| compound | solid solubility [per cm³], experimental |
|---|---|
| SiC (P63mc, (0001) face, 6H, silicon face, for P, 2498 K) | 7e+17 |
| CdTe (stoichiometry not fixed, for Cu, 583 K) | 3e+18 |
| Si (maximum, for In) | 1e+18 |
| Si (for As, 1273 K) | 2.5e+20 |
| SiC (solubility limit, for Y) | 9.5e+15 |
| Si (for Sn, 1323 K) | 5e+19 |
| Si (maximum, for P) | 1.2e+21 |
| SiC (growth on (000-1) face, for Ga, 2073 K) | 2.8e+18 |
| Ge (maximum, for Fe, 1123 K) | 1.5e+15 |
| SiC (P63mc, (0001) face, 6H, carbon face, for B, 2073 K) | 2e+19 |
| Si (intrinsic at diffusion temperature, for Cu, 1523 K) | 1.4e+18 |
| LiNbO3 (surface concentration, z-cut, for Yb, 1203 K) | 6.96e+19 |
| Si (from Arrhenius fit to measured data, for Pt, 1273 K) | 1.6e+16 |
| Si (for As) | 1.8e+21 |
| Si (maximum, for Co, 1513 K) | 2e+16 |
| SiC (growth on (0001) face, for B, 2073 K) | 2e+19 |
| Si (Si doped with 1e20 P per cm3, for Co, 973 K) | 1.8e+15 |
| Si (maximum, for C, 1683 K) | 3.5e+17 |
| Si (maximum, for Zr) | 5e+14 |
| SiC (film, (0001) face, epitaxial growth on (0001) face, for Ga, 2073 K) | 1.2e+19 |
| LiNbO3 (surface concentration, x-cut, for Yb, 1203 K) | 6.89e+19 |
| Si (for S, 1373 K) | 3e+15 |
| Ge (for Fe) | 1.5e+15 |
| Si (for B, 1373 K) | 3.3e+20 |
| Si (electrically active limit, from carrier concentration, for As, 973 K) | 1.1e+20 |